Q: What thermal conductivity has been measured for Ta (fiber, 508 um diameter)?
A: 55 W/(m K).

Q: What thermal conductivity has been measured for TiSi (293 K)?
A: 10.4 W/(m K).

Q: What thermal conductivity has been measured for Pb (99.73+% pure, 298 K)?
A: 34.7 W/(m K).

Task: give the experimental result for SiO2 (amorphous, fused silica, 99.99% pure, 673 K).
Answer: thermal conductivity 1.9 W/(m K)

Q: What thermal conductivity has been measured for C (graphite, highly oriented pyrolytic graphite, along c, 298 K)?
A: 5.7 W/(m K).

Task: give the experimental result for Si0.7Ge0.3 (lattice part, 300 K).
Answer: thermal conductivity 10 W/(m K)

Q: What thermal conductivity has been measured for TiO2 (1273 K)?
A: 3.35 W/(m K).

Task: give the experimental result for La2.22Ca0.775Te4 (polycrystal, 6.7e+20 carriers per cm³, 300 K).
Answer: thermal conductivity 1.54 W/(m K)

Q: What thermal conductivity has been measured for BeO (1273 K)?
A: 20.3 W/(m K).

Q: What thermal conductivity has been measured for CsPbCl3?
A: 0.5 W/(m K).

Q: What thermal conductivity has been measured for CoSbS (polycrystal, total, nanostructured, 873 K)?
A: 3.9 W/(m K).

Q: What thermal conductivity has been measured for Nb (superconducting state, typical, depends on purity, 0.6 K)?
A: 1.5 W/(m K).